Reported measurements

CaSi2B2O8 (danburite, given as specific gravity, 298 K) by measurement -> density 3 g/cm³